Reported measurements

Task: give the experimental result for Br2 (solid, 123 K).
Answer: density 4.05 g/cm³

Q: What density has been measured for Ni3(AsO4)2(H2O)8 (C2/m, annabergite, calculated from measured cell)?
A: 3.23 g/cm³.